{"formula": "Cd (monovacancy, for Cd)", "source": "measured", "vacancy formation energy [eV]": 0.39}
{"formula": "Au (polycrystal, for Au)", "source": "measured", "vacancy formation energy [eV]": 0.96}